Measured properties

| compound | density [g/cm³], measured |
|---|---|
| Nb4AlC3 (P63/mmc, theoretical density from lattice parameters) | 7.06 |
| Cu2CoGeS4 (tetragonal, X-ray density) | 4.3747 |
| Al2O3 (hexagonal, theoretical density) | 3.97 |
| KBO2 (298 K) | 2.3 |
| Al6Si2O13 (mullite) | 3.11 |
| Zn2TeO3Br2 (orthorhombic, calculated from X-ray cell) | 4.725 |
| ZnTh(NO3)6(H2O)8 (P21/c) | 2.54 |
| FeWO4 (ferberite) | 7.52 |
| Mo (293 K) | 10.19 |
| As (trigonal) | 5.72 |
| Mn3Al2Si3O12 (spessartite garnet) | 4.2 |
| Cs2KRhF6 (Fm-3m, powder, elpasolite) | 4.59 |
| NaAlSi2O6(H2O) (analcite) | 2.27 |
| BaGe2S5 (cubic) | 3.48 |
| Al2O3 (R-3c, α (corundum)) | 3.9 |
| CaNaAlF6(H2O) (pachnolite, specific gravity) | 2.98 |
| IrSbSe (pyrite type, ordered, 298 K) | 11.04 |
| Y2Fe14B | 6.98 |
| WCl4 (298 K) | 4.624 |
| Bi0.85Ho0.15FeO3 (ceramic, rhombohedral perovskite, X-ray density, nominal composition) | 8.24 |
| ZrC (Fm-3m, cubic, NaCl-type, X-ray density) | 6.51 |
| Ag0.930Pt0.070 (polycrystal, annealed) | 11.2 |
| Na2GeS2(OH)2(H2O)5 (Pbcn, orthorhombic) | 1.95 |
| H2O (P63/mmc, ice Ih, 213.15 K) | 0.9252 |
| MnFe2(PO4)2(OH)2(H2O)8 (P-1, laueite, measured specific gravity) | 2.46 |
| In4(P2S6)3 (low-temperature monoclinic, calculated from X-ray cell) | 3.26 |
| Na3Mg(CO3)2Cl (northupite) | 2.38 |
| KClO4 (Pnma, orthorhombic) | 2.52 |
| Cd (P63/mmc, hcp) | 8.637 |
| Ca3GaAs3 (orthorhombic, calculated from X-ray cell) | 4.02 |
| LiAlSi2O6 (kunzite (spodumene)) | 3.18 |
| InSb (469 K) | 5.795 |